Reported measurements

| formula | refractive index, measured |
|---|---|
| ZnS (uniaxial polymorph, typical value, in the basal plane) | 2.4 |
| Ca(UO2)(CO3)2(H2O)3 (at 589 nm, metazellerite, mean index, approximate) | 1.6 |
| Pb3(CO3)2(OH)2 (pigment) | 2 |
| Al2SiO4F2 (at 589 nm, topaz, greatest principal value) | 1.6 |